Laboratory data

GdTl3 (Pm-3m, AuCu3 type) by measurement -> melting point 965 °C
Mg2Al4Si5O18 (cordierite, hexagonal, incongruent) by measurement -> melting point 1465 °C
Be3N2 (cubic, approximate) by measurement -> melting point 2250 °C
AuAl2 (Fm-3m, CaF2 type) by measurement -> melting point 1060 °C
Mo by measurement -> melting point 2622 °C
ReOF4 (C2/c) by measurement -> melting point 108 °C
BeAl2O4 by measurement -> melting point 1910 °C
S (rhombic, to pure S-lambda liquid) by measurement -> melting point 112.8 °C
N2H5ClO4(H2O)0.5 (solid) by measurement -> melting point 85 °C
Cu2GeSe3 (ZnS type) by measurement -> melting point 770 °C
Na5Eu9F32 (congruent) by measurement -> melting point 1091 °C
Li2Si2O5 (incongruent) by measurement -> melting point 1033 °C
MnBr2 (hexagonal) by measurement -> melting point 698 °C
Si by measurement -> melting point 1426 °C
Fe2Si by measurement -> melting point 1212 °C
NbN by measurement -> melting point 2573 °C
NdCrO3 (perovskite, congruent) by measurement -> melting point 2330 °C
CuInSe2 (I-42d, chalcopyrite) by measurement -> melting point 990 °C
Cs3PrF6 (congruent) by measurement -> melting point 920 °C
Pt0.949Ir0.051 (Pt-5 wt% Ir) by measurement -> melting point 1795 °C
(Y2O3)0.995(ThO2)0.005 (ceramic, congruent) by measurement -> melting point 2470 °C
LaPO4 (P21/c, monazite) by measurement -> melting point 2070 °C
CsOH by measurement -> melting point 343 °C
AsH3 by measurement -> melting point -116.9 °C